{"formula": "Ce2Te5 (Nd2Te5 type)", "source": "lab-measured", "unit cell": "b = 44.35 Å"}
{"formula": "NH4H2AsO4 (298 K)", "source": "lab-measured", "unit cell": "a = 7.699 Å"}
{"formula": "UO2(NO3)2(H2O)6", "source": "lab-measured", "unit cell": "a = 11.42 Å, b = 13.15 Å, c = 8.02 Å"}
{"formula": "PtAl (P213, B20)", "source": "lab-measured", "unit cell": "a = 4.855 Å"}
{"formula": "U3O7 (tetragonal)", "source": "lab-measured", "unit cell": "a = 5.45 Å, c = 5.4 Å"}
{"formula": "FeGe2 (I4/mcm, CuAl2 type)", "source": "lab-measured", "unit cell": "a = 5.909 Å, c = 4.955 Å"}
{"formula": "BiMnO3 (powder, distorted perovskite, pseudotriclinic perovskite subcell, Z = 1, high-pressure synthesised, 300 K)", "source": "lab-measured", "unit cell": "a = 3.935 Å"}
{"formula": "Fe3SnC (perovskite type)", "source": "lab-measured", "unit cell": "a = 3.85 Å"}
{"formula": "WCl6 (P-3m1)", "source": "lab-measured", "unit cell": "a = 10.511 Å, c = 5.757 Å"}
{"formula": "Al4.056Fe0.333Ti0.075Si1.536O9.768 (mullite, mullite phase in sintered ceramic)", "source": "lab-measured", "unit cell": "a = 7.562 Å, b = 7.711 Å, c = 2.895 Å"}
{"formula": "Dy2Se3 (I-43d, Th3P4-defect structure)", "source": "lab-measured", "unit cell": "a = 8.65 Å"}
{"formula": "Cs2O (R-3m, C19 (CdCl2 type))", "source": "lab-measured", "unit cell": "a = 4.28 Å"}
{"formula": "Ba(Dy0.67W0.33)O3 ((NH4)3FeF6 type)", "source": "lab-measured", "unit cell": "a = 8.386 Å"}
{"formula": "Sr2FeMoO6 (P4/mmm, double perovskite)", "source": "lab-measured", "unit cell": "a = 5.57 Å, c = 7.91 Å"}
{"formula": "Ho(OH)2Cl (1s monoclinic)", "source": "lab-measured", "unit cell": "c = 6.62 Å"}
{"formula": "DyCo12B6 (R-3m, SrNi12B6 type, 298 K)", "source": "lab-measured", "unit cell": "c = 7.451 Å"}